Values from experiment

compound	Néel temperature (experimental) [K]
LiNiPO4 (Pnma, orthorhombic)	23
UPd2Ga (Pnma, YPd2Si type)	6.5
(Pb0.5Cu0.5)2(Ba0.5Sr0.5)2PrCu2O8 (tetragonal (Pb,Cu)-2212, Pr ordering, oxygen content 8+delta)	9
VBr2 (P-3m1)	29
Fe0.9Al0.1OOH (Cmcm, lepidocrocite (γ))	44
FeGe	412
Ca3CoMnO6	13
MnSb2O6 (P321)	12
Mn3GaN	298
SeNiO3 (powder, distorted perovskite)	104
HoNi1.985Co0.015B2C	8
Dy (paramagnet to helical antiferromagnet)	180